Laboratory data

When UO2 (ceramic, 1274 K) is measured, the thermal conductivity is 3.29 W/(m K).